Values from experiment

[experimental] PuF6: heat of fusion = 17.6 kJ/mol